| compound | second-harmonic coefficient [pm/V], experimental |
|---|---|
| LiNbO3 (at 1064 nm, d33) | -27 |
| KNbO3 (at 1060 nm, d24) | 11.9 |
| LiTaO3 (at 1058 nm, d31) | -1.07 |
| KNbO3 (at 1064 nm, d131 (d15)) | 9.4 |
| KBe2BO3F2 (at 1064.2 nm, d11, absolute value) | 0.49 |
| GaP (d123) | 78 |
| Ag3AsS3 (at 1152 nm, proustite, d22, relative to LiNbO3 d31) | 20 |
| Ba2NaNb5O15 (at 1064 nm, d15) | -12.8 |